Cu1.79S (digenite, deformed fluorite) by measurement -> unit cell a = 5.569 Å
BaSn1.58Pb1.42 (P63/mmc, BaSn2.6Bi0.4 type) by measurement -> unit cell a = 7.268 Å, c = 22.358 Å